Y0.5Ca0.5MnO3 (perovskite) by measurement -> magnetic order antiferromagnetic